Laboratory data

Task: give the experimental result for La0.3Sr0.7Al0.65Ta0.35O3 (perovskite, averaged pseudo-cubic lattice constant).
Answer: unit cell a = 3.868 Å

Task: give the experimental result for LiBrO2(H2O).
Answer: unit cell a = 7.713 Å, b = 13.336 Å, c = 6.628 Å

Task: give the experimental result for HoMnO3 (polycrystal, hexagonal, 298 K).
Answer: unit cell a = 6.134 Å, c = 11.406 Å

Q: What unit cell has been measured for TmPO4 (I41/amd, zircon)?
A: a = 6.848 Å, c = 5.994 Å.

Task: give the experimental result for CoCl2(H2O)2.
Answer: unit cell a = 7.32 Å, b = 8.54 Å, c = 3.58 Å

Q: What unit cell has been measured for ScNiB4 (298 K)?
A: c = 3.274 Å.

Q: What unit cell has been measured for C (carbolite)?
A: c = 10.62 Å.

Task: give the experimental result for LaHg (A2, possibly ordered as B2).
Answer: unit cell a = 3.84 Å

Q: What unit cell has been measured for Nd2Pd3Ge5 (powder, U2Co3Si5 type, thermally treated sample)?
A: a = 10.125 Å, b = 12.036 Å, c = 6.127 Å.

Task: give the experimental result for Ti0.905V0.095 (P63/mmc, α, 10 wt% V nominal).
Answer: unit cell a = 2.907 Å, c = 4.701 Å

Q: What unit cell has been measured for KFe3AlSi3O10(OH)2 (annite-1M, 298 K)?
A: a = 5.39 Å, b = 9.32 Å, c = 10.27 Å.

Q: What unit cell has been measured for LiSH (I-4, tetragonal, LiNH2 type)?
A: a = 5.554 Å, c = 12.34 Å.

Q: What unit cell has been measured for FeTiO3 (ilmenite)?
A: a = 5.09 Å, c = 14.07 Å.

Q: What unit cell has been measured for K2AgBi(NO2)6 (cubic)?
A: a = 10.95 Å.

Task: give the experimental result for FeS2 (Pa-3, pyrite).
Answer: unit cell a = 5.405 Å

Q: What unit cell has been measured for CrNbO4 (P42/mnm, rutile type)?
A: a = 4.644 Å, c = 3.011 Å.

Task: give the experimental result for Cu2ZnSiS4 (orthorhombic, wurtzite-derived).
Answer: unit cell b = 6.398 Å

Q: What unit cell has been measured for BaSnO3 (cubic perovskite)?
A: a = 4.117 Å.

Task: give the experimental result for Cu2ZnSiS4 (orthorhombic, wurtzite-derived).
Answer: unit cell c = 6.135 Å

Task: give the experimental result for CsNiBr3 (hexagonal, doubled cell with c = 12.48 A).
Answer: unit cell a = 7.49 Å

Task: give the experimental result for Mo2C (β, hexagonal).
Answer: unit cell c = 4.724 Å

Task: give the experimental result for SnNi5.62Se2 (tetragonal).
Answer: unit cell a = 3.689 Å, c = 18.648 Å

Q: What unit cell has been measured for U2Os3Al9 (powder, Y2Co3Ga9 type)?
A: a = 13.238 Å, b = 7.645 Å, c = 9.399 Å.

Task: give the experimental result for Ca5(PO4)3OH (hexagonal).
Answer: unit cell a = 9.424 Å